Experiments find that FeSe (zero field, specific heat jump) has a superconducting temperature of 8.8 K. Experiments find that C8K (powder, stage 1 graphite intercalation compound, made from graphite powder) has a superconducting temperature of 0.08 K. Experiment gives La1.8Sr0.2CuO4 (K2NiF4 type) a superconducting temperature of 38 K. Experiment gives TmRh1.3Sn4.0 a superconducting temperature of 2.3 K. Experiment gives YBa2Cu3O6.7 (approximate, oxygen-deficient, x about 0.3) a superconducting temperature of 60 K. Experiment gives Bi2Sr2Ca2Cu3O10 (film, Bi2223, highest value measured on films) a superconducting temperature of 110 K. Experiments find that Ir3Y (R-3m, Be3Nb type) has a superconducting temperature of 3.5 K. Experiments find that La1.48Nd0.4Sr0.12CuO4 (charge stripe ordering) has a superconducting temperature of 6.7 K. Experiment gives Sn (white tin (tetragonal)) a superconducting temperature of 3.7 K. Experiments find that TiO (exactly stoichiometric) has a superconducting temperature of 0.68 K. Experiment gives NdO0.82F0.18FeAs a superconducting temperature of 47 K. Experiments find that BSr2Ca3Cu4O11 (B-1234) has a superconducting temperature of 110 K.